compound, source, melting point [°C]
S (orthorhombic α (S8)), measured, 113
B10H14 (C2/c), measured, 99
PbTb2Te4 (incongruent), measured, 1120
Bi2O3, measured, 804
Al3Ni (incongruent), measured, 842
Th, measured, 1770
Sn (white), measured, 232
Cd (distorted hcp), measured, 321
"AuSb1.106Te0.924 (τ2, incongruent)", measured, 430
"B0.815C0.185 (R-3m, boron carbide, rhombohedral, congruent, at 18.5 at.% C)", measured, 2450
H2SO4(H2O), measured, 8.5
Al4B2O9 (incongruent), measured, 1040
"Mo2C (β, hexagonal)", measured, 2520
"Al2O3 (R-3c, corundum, congruent)", measured, 2050
CsI3, measured, 208
Au0.501Pd0.499, measured, 1430